| composition | unit cell, lab-measured |
|---|---|
| Nb0.222U0.778 (γ) | a = 3.45 Å |
| Np (orthorhombic (α)) | a = 4.72 Å, b = 4.89 Å, c = 6.66 Å |
| Co2.991Cr0.009O4 (Fd-3m, spinel) | a = 8.08 Å |
| Ca3Fe2(OH)12 | a = 12.76 Å |
| Lu2(SO4)3(H2O)8 (monoclinic) | b = 6.66 Å |
| Mg2Al4Si5O18 (cordierite) | a = 17 Å, b = 9.78 Å, c = 9.33 Å |
| Ba(Ca0.5W0.5)O3 (perovskite, (NH4)3FeF6 type) | a = 8.39 Å |
| V3Si (cubic, plastically deformed under 10%, 24.9 at% Si, 80 K) | a = 4.72 Å |
| Ta5Si3 (T1, tetragonal) | c = 5.06 Å |
| LiGd(MoO4)2 (I41/a, scheelite) | a = 5.2 Å, c = 11.32 Å |
| Ag2Hg3 (Im-3m, moschellandsbergite (γ-phase silver amalgam), cubic) | a = 10.1 Å |
| K4(UO2)(CO3)3 | c = 12.23 Å |
| Ni5P4 (P63mc, hP36) | a = 6.79 Å, c = 10.99 Å |
| Na2Mg3Al2Si8O22(OH)2 (glaucophane I, tremolite type) | c = 5.27 Å |
| AgMnO4 (monoclinic) | a = 5.67 Å, b = 8.29 Å, c = 7.13 Å |
| La1.85Sr0.15CuO4 (orthorhombic, Bmab setting, 10 K) | a = 5.32 Å, b = 5.35 Å, c = 13.18 Å |
| Mo2C (hexagonal) | a = 3 Å, c = 4.74 Å |
| U (γ, cI2, above 772 °C) | a = 3.52 Å |
| PbMn8O16 (coronadite) | a = 9.94 Å, b = 2.87 Å, c = 9.83 Å |
| Cu2S (chalcocite (Cu2S III, orthorhombic), 298 K) | a = 11.88 Å, b = 27.32 Å, c = 13.49 Å |
| Ag4Pb4Sb12S24 (andorite IV (quatrandorite), monoclinic, alternative axis setting) | a = 13.04 Å, b = 19.18 Å, c = 17.07 Å |
| MgB6O7(OH)6(H2O)2 (aksaite) | a = 12.54 Å, b = 24.33 Å, c = 7.48 Å |
| KBr (Fm-3m, NaCl structure, 298 K) | a = 6.6 Å |
| Ca3Li0.2625Nb1.7625Ga2.975O12 (Ia-3d, garnet, fiber crystal, melt composition) | a = 12.54 Å |